Reported measurements

| composition | superconducting temperature [K], measured |
|---|---|
| Hf11Mo4Nb33Ta34Ti11Y7 (Im-3m) | 7.6 |
| URu2Si2 (tetragonal) | 1.7 |
| HoMo6S8 (Chevrel phase, upper transition, reentrant below 0.65 K) | 2 |
| W (film, ion-sputtered thin film containing noble gas, expanded lattice) | 5.5 |